Experimental results

compound	density (measured) [g/cm³]
Sn (I41/amd, β (white), X-ray density, 299 K)	7.2867
UO3 (δ, cubic)	6.7
BiAsO4	7.14
La2S3 (α)	5
Eu3O4 (orthorhombic, theoretical density)	8.07
Na3BP2O8 (monoclinic)	2.72
W5Si3 (I4/mcm, W5Si3-type, D8m)	14.56
NaMg2Al3Si2O10(OH)2 (preiswerkite, mineral specific gravity)	2.96
MgTiO3 (synthetic crystals, specific gravity)	3.91
AuCl	7.57
Pb5SeO8 (monoclinic, calculated from X-ray cell)	8.22
CaAl2Si3O10(H2O)3 (scolecite, printed as specific gravity)	2.2
(NH4)2GeF6 (298 K)	2.564
Na2CO3(H2O)10 (293 to 298 K)	1.4
Al2SiO5 (Pnnm, andalusite)	3.09
NaNbO3 (P2221, lueshite, orthorhombic perovskite, calculated from lattice constants)	4.55
CaF2 (194.5 K)	3.1963
PrH3 (amorphous)	5.5
CdS (greenockite, hexagonal)	4.82
Bi	9.75
Na3MgBr(CO3)2 (northupite type, synthetic)	2.67
Cu(UO2)(OH)4 (P-1, vandenbrandeite, calculated from X-ray cell)	5.26
La2O2SO4 (directly measured, not X-ray density)	5.56
Np (γ, 853 K)	18.55
ZnO (P63mc, zincite, natural mineral, specific gravity)	5.7
Cu2Cd	9.01
Pb5(PO4)3Cl (pyromorphite, from specific gravity)	7.04
SnS (Pnma, orthorhombic)	5.08
AlPO4 (trigonal, 293 K)	2.566
U3Si (body-centred tetragonal)	15.58
NbCr2	7.7
Tl4SnSe3 (directly measured)	8.25